According to lab measurements, Dy (298 K) has a standard entropy of 75.3 J/(mol K).
According to lab measurements, Tl2O3 (298 K) has a standard entropy of 140.26 J/(mol K).
In the laboratory, NbC0.83 (ordered state, relative to entropy at 0 K, 298.18 K) shows a standard entropy of 33.38 J/(mol K).
In the laboratory, RbCl (298.15 K) shows a standard entropy of 94.6 J/(mol K).
In the laboratory, CaS (298.15 K) shows a standard entropy of 56.5 J/(mol K).
In the laboratory, VOCl (298 K) shows a standard entropy of 75 J/(mol K).
In the laboratory, Na2H2P2O7 (298 K) shows a standard entropy of 220.2 J/(mol K).
According to lab measurements, Fe3O4 (Fd-3m, magnetite, 298 K) has a standard entropy of 145.3 J/(mol K).
In the laboratory, CaSO4 (insoluble anhydrite, 298.15 K) shows a standard entropy of 106.7 J/(mol K).
According to lab measurements, CuSO4(H2O)3 (298.15 K) has a standard entropy of 222.5 J/(mol K).
In the laboratory, NH4N3 (solid, 298.15 K) shows a standard entropy of 113 J/(mol K).
According to lab measurements, CrF3 (298 K) has a standard entropy of 93.95 J/(mol K).
In the laboratory, ZnF2 (tetragonal) shows a standard entropy of 74 J/(mol K).
According to lab measurements, Pr2O3 (298 K) has a standard entropy of 158.6 J/(mol K).
According to lab measurements, La2Se3 (298.15 K) has a standard entropy of 202.2 J/(mol K).
According to lab measurements, Bi7Ta3O18 (298.15 K) has a standard entropy of 743 J/(mol K).